composition, source, formation enthalpy [kJ/mol]
"SiO2 (cristobalite, 298 K)", measured, -908.4
"WCl5 (monoclinic, 298 K)", measured, -514.2
BaUO3 (298.15 K), measured, -1690
"KN3 (I4/mcm, tetragonal, F5_2, 298 K)", measured, -1.4
Ca3Ti2O7 (298 K), measured, -3950.5
Nd2(SO4)3 (298 K), measured, -3981
Na4CaSi3O9 (298 K), measured, -4763
"HgCl2 (Pnma, 298.15 K)", measured, -230.1
GaSe, measured, -161.2
K2PdCl4 (298 K), measured, -1083.6
FeBr3 (hexagonal), measured, -267
SiC (298.15 K), measured, -65.29
Sc2O3 (298 K), measured, -1918.8
PtBr4 (298 K), measured, -172.8
"ZnSe (α, 298.15 K)", measured, -179.1
"SnO (P4/nmm, tetragonal, 298.15 K)", measured, -286.8